According to lab measurements, C (Fd-3m, at 25000 nm, diamond) has a refractive index of 2.38.